Task: give the experimental result for PbTe (3.3e+17 carriers per cm³, p-type, 300 K).
Answer: hole mobility 839 cm²/(V s)

Task: give the experimental result for Zn3As2 (7.3e+17 carriers per cm³, p-type, 300 K).
Answer: hole mobility 160 cm²/(V s)

Q: What hole mobility has been measured for C (Fd-3m, diamond, synthetic, boron-doped, NA-ND 1.02e17 cm-3, 300 K)?
A: 1300 cm²/(V s).

Q: What hole mobility has been measured for LaCuOTe (P4/nmm, bulk sample, 298 K)?
A: 80 cm²/(V s).

Q: What hole mobility has been measured for CdTe (undoped, 298 K)?
A: 80 cm²/(V s).

Task: give the experimental result for InAs (lightly doped, 300 K).
Answer: hole mobility 460 cm²/(V s)

Q: What hole mobility has been measured for GaSb (F-43m, zincblende, highest reported value, Hall, 300 K)?
A: 1400 cm²/(V s).

Task: give the experimental result for Zn0.9Mg0.1O (film, 1e+16 carriers per cm³, p-type, P-doped, annealed at 650 C in oxygen).
Answer: hole mobility 8.2 cm²/(V s)

Q: What hole mobility has been measured for AlAs0.08Sb0.92 (film, 1.2e+18 carriers per cm³, p-type, Be-doped, MBE, Hall, 300 K)?
A: 130 cm²/(V s).

Task: give the experimental result for Te (293 K).
Answer: hole mobility 1000 cm²/(V s)

Task: give the experimental result for ZnTe (film, p-type, close-spaced epitaxial film on GaAs(100), 520 ohm cm).
Answer: hole mobility 90 cm²/(V s)

Q: What hole mobility has been measured for Hg0.77Cd0.23Te (film, 1.3e+16 carriers per cm³, p-type, approximate, grown on Si-based substrate, Hall, 77 K)?
A: 500 cm²/(V s).

Task: give the experimental result for HgTe (F-43m, zincblende, intrinsic, 300 K).
Answer: hole mobility 500 cm²/(V s)

Task: give the experimental result for Se0.1Te0.9 (trigonal, along c).
Answer: hole mobility 1000 cm²/(V s)

Task: give the experimental result for Ru0.5Pd0.5Sb3 (1.8e+20 carriers per cm³, 298 K).
Answer: hole mobility 74 cm²/(V s)

Task: give the experimental result for C (diamond, natural IIb, best crystal, Na 5e16, Nd 9e14 cm-3, 298 K).
Answer: hole mobility 2010 cm²/(V s)

Task: give the experimental result for GaN (film, 6.5e+17 carriers per cm³, p-type, Mg-doped, annealed at 850 C, Hall, 298 K).
Answer: hole mobility 12.3 cm²/(V s)

Q: What hole mobility has been measured for SiC (P63mc, 1e+16 carriers per cm³, 6H, carriers is doping density)?
A: 90 cm²/(V s).

Task: give the experimental result for Ge2Se3 (amorphous, trap-limited drift mobility, drift).
Answer: hole mobility 0.016 cm²/(V s)

Task: give the experimental result for SiC (P63mc, 6H, low doping, 298 K).
Answer: hole mobility 100 cm²/(V s)

Q: What hole mobility has been measured for GaAs (film, 1.2e+18 carriers per cm³, p-type, Mn-doped, Hall, 296 K)?
A: 180 cm²/(V s).

Q: What hole mobility has been measured for Si (amorphous)?
A: 0.02 cm²/(V s).

Q: What hole mobility has been measured for ZnO (film, 2.1e+17 carriers per cm³, p-type, In and N codoped, sol-gel/hydrothermal nanorod film on glass, Hall)?
A: 0.2 cm²/(V s).

Q: What hole mobility has been measured for GaAs (purest material, drift, 300 K)?
A: 400 cm²/(V s).